Experimental results

composition, source, core-level binding energy [eV]
"Y (4s, for Y)", experimental, 46
"Li2CO3 (O 1s, for O)", experimental, 532
"K3Mn(CN)6 (2p3/2, for Mn)", experimental, 642
"Ta (film, 4f, metallic Ta in Ta/Ta2O5 bilayer, for Ta)", experimental, 22
"Mn2O3 (O 1s, lattice oxygen, for O)", experimental, 529.8
"YBa2Cu3O7 (4d5/2, bulk cuprate component, for Ba)", experimental, 87.2
"MgSeO4 (1s, for Mg)", experimental, 1304.7
"Ho (4p3/2, for Ho)", experimental, 309
"SiO2 (amorphous, O 1s, fused quartz, C 1s reference 285.0 eV, for O)", experimental, 532.7
"Pt (N5 (4d5/2), for Pt)", experimental, 314
"WS2 (W 4f7/2, for W)", experimental, 31.4
"FeOOH (Fe 2p1/2, component in corrosion layer on steel, carbonated solution, for Fe)", experimental, 725.1
"Ho (4d, for Ho)", experimental, 159.6
"Sb (4s, for Sb)", experimental, 153
"Na2MoO4 (4p, for Mo)", experimental, 40
"B (B 1s, B-B component, photon energy 285 eV, surface partly oxidized, for B)", experimental, 188.11
"CdS (3d5/2, for Cd)", experimental, 405
"Sm2O3 (5s, for Sm)", experimental, 40
"NaNbO3 (powder, orthorhombic perovskite, O 1s, referenced to C 1s at 284.8 eV, for O)", experimental, 530.2
"TiO2 (film, 1s, surface carrying Pt deposit, annealed in air at 450 C, for O)", experimental, 530.1
"SeO2 (3d5/2, for Se)", experimental, 58.8
"Dy (4p1/2, for Dy)", experimental, 333.5
"NaBr (4s1/2, for Br)", experimental, 15.5
"SiC (C 1s, for C)", experimental, 283.4